Values from experiment

- LiNbO3 (congruent melt, Li/Nb = 0.946): melting point (measured) 1263 °C
- NH4Al(SO4)2(H2O)12 (tschermigite): melting point (measured) 95 °C
- N2 (solid): melting point (measured) -210.02 °C
- TiN (Fm-3m, B1, approximate): melting point (measured) 3255 °C
- Fe3Mo2Si (T2, congruent): melting point (measured) 1610 °C
- MgCl2: melting point (measured) 714 °C
- PuF6 (orthorhombic): melting point (measured) 51.59 °C
- Mg (hcp): melting point (measured) 657 °C
- NaOH(H2O): melting point (measured) 58 °C
- Cl2O7 (solid): melting point (measured) -91 °C
- ZrB2 (congruent): melting point (measured) 3200 °C
- Ti3Cu4 (incongruent, peritectic): melting point (measured) 918 °C
- Na2Se2: melting point (measured) 495 °C
- NdCl3(H2O)6: melting point (measured) 126 °C
- Mg3Ce2(NO3)12(H2O)24: melting point (measured) 111.5 °C
- NH4Cl (solid, at 34.5 atm, sublimes at 1 atm): melting point (measured) 520 °C
- Kr (solid): melting point (measured) -156.6 °C
- CaCl2(H2O)6 (semi-congruent, to a lower hydrate): melting point (measured) 28 °C
- Mn3O4 (hausmannite): melting point (measured) 1590 °C
- Ag2CrO4: melting point (measured) 665 °C
- NaF (villiaumite): melting point (measured) 992 °C
- NbCl5 (monoclinic): melting point (measured) 204.7 °C
- AuAl2 (CaF2 type): melting point (measured) 1060 °C
- RbAlI4 (incongruent): melting point (measured) 190.5 °C
- S (rhombic, metastable, heated rapidly): melting point (measured) 112.8 °C
- TaCl5: melting point (measured) 218 °C
- TlSr2I5 (doped with 3% Eu): melting point (measured) 480 °C
- AlCl3 (volatile, sublimes): melting point (measured) 190 °C
- LiHg (freezing point at 50.0 at% Li, liquidus maximum): melting point (measured) 600.5 °C
- Yb2SnSe4 (hexagonal, incongruent): melting point (measured) 880 °C
- BaCl2: melting point (measured) 958 °C
- AsH3: melting point (measured) -116.9 °C